formula	bulk modulus (experimental) [GPa]
Al (300 K)	72.2
Nb (polycrystal, 293 K)	170
CaCO3 (R-3c, calcite, Reuss value from measured single-crystal elastic constants, 498 K)	68.2
Cd	47.1
AlAs	77
RuO2 (isothermal, pressure derivative assumed 4)	270
W (isotropic average from single-crystal elastic constants, 80 K)	314.1
MgO (adiabatic, isotropic average from single-crystal moduli, 1800 K)	132.7
MgSiO3 (perovskite, isothermal, pressure derivative assumed 4, 298 K)	260
HgI2 (tetragonal, adiabatic, Hill average of single-crystal elastic constants, 293 K)	15.08
ZrCr2 (Fd-3m, C15)	162
NaAl11O17 (ceramic, beta alumina, nominal composition)	150
V (bcc)	162
YbTe (298 K)	46
Al2SiO5 (andalusite, adiabatic, isotropic average, 298 K)	162
Mg2SiO4 (forsterite)	120
Mg2.84Fe0.10Ca0.06Al2Si3O12 (Ia-3d, garnet, natural sample, K' fixed at 4, 300 K)	176
Be4B (ceramic, contains BeO and BeB2 impurities, some porosity)	132
Fe2SiO4 (Fd-3m, spinel, pressure derivative assumed 4)	197
Ti	108.6
Bi2Sr2CaCu2O8 (85 K superconductor)	61
B2O3 (amorphous, 293 K)	12.1
Fe80B20 (amorphous, derived from measured elastic constants, 298 K)	141
NaI (powder, isothermal)	14.7
NaF (cubic, from single-crystal elastic constants, 295 K)	48.6
Fe2SiO4 (Pnma, fayalite (olivine), adiabatic, isotropic average from recommended single-crystal moduli, 298 K)	134
KCl (298 K)	17.8
Au (298 K)	173.5
Ta (Im-3m, bcc, adiabatic, 300 K)	196
Mg2SiO4 (γ)	184
ZrSiO4 (zircon (metamict), metamict, radiation-damaged; isothermal, Hill average, 298 K)	165
Mg0.8795Li0.1205 (hexagonal, derived from measured stiffnesses, Voigt and Reuss averages equal, 298 K)	33.9